Experimental results

composition & method & activation energy of diffusion [kJ/mol] \\
\hline
Al (for Pb, 777 to 876 K) & experiment & 146 \\
Ti (for Mo, 1373 to 1833 K) & experiment & 215 \\
Ni (fcc, lattice self-diffusion, for Ni) & experiment & 278 \\
Zr (for Nb, 1167 to 1433 K) & experiment & 132 \\
Fe (α and δ, Fe + 0.1% Al, for O) & experiment & 98 \\
CrMnFeCoNi (fcc, tracer diffusion, for Ni) & experiment & 304 \\
Sn (for Sn) & experiment & 107 \\
Al (chemical diffusion, 0-0.5 at% Si, for Si, 738 to 873 K) & experiment & 128 \\
SiO2 (amorphous, vitreous silica, 22Na tracer, Infrasil fused quartz, for Na, 846 to 1273 K) & experiment & 88 \\
Cr0.2Ni0.8 (polycrystal, for Cr, 1373 to 1543 K) & experiment & 283 \\
Pr (for Zn, 880 to 1040 K) & experiment & 104 \\
SiO2 (tridymite, listed as oxygen permeation, for O, 1343 to 1553 K) & experiment & 195 \\
Fe0.9891V0.0109 (polycrystal, γ, for Fe, 1373 to 1573 K) & experiment & 277 \\
Tl (P63/mmc, hcp, for Tl, in the basal plane) & experiment & 96 \\
Co96Cr4 (polycrystal, for Co, 1373 to 1623 K) & experiment & 276 \\
Ni0.9756Ti0.0244 (polycrystal, for Ni, 1202 to 1501 K) & experiment & 287 \\
Zr (for Mo, 1173 to 1473 K) & experiment & 186 \\
UO2 (for O, 723 to 873 K) & experiment & 124 \\
Ti (α, for O, 1205 to 1415 K) & experiment & 204 \\
Ti (β, for O, 1023 to 1623 K) & experiment & 138 \\
NaAlSi2O6(H2O) (analcime, water diffusion in zeolite, for H2O) & experiment & 71 \\
Ni0.934Nb0.066 (for Ni, 1303 to 1503 K) & experiment & 281 \\
Fe (Im-3m, α (bcc), for H) & experiment & 6.6 \\
Sn (for Au, along [001], 400 to 510 K) & experiment & 46 \\
Na (first of two exponential terms, for Na, 195 to 371 K) & experiment & 36 \\
SiO2 (amorphous, dissolved O2 molecules, for O2, 1173 to 1373 K) & experiment & 113 \\
Al (for Be, 773 to 908 K) & experiment & 163 \\
Zn (for Zn, along c) & experiment & 92 \\
Cu0.95Zn0.05 (polycrystal, chemical interdiffusion coefficient, for Zn, 1105 to 1223 K) & experiment & 189 \\
V (for Co, 1298 to 2126 K) & experiment & 295 \\
Pt (protium, absence of trapping, for H) & experiment & 25 \\
Cu (fcc, for Ni) & experiment & 236 \\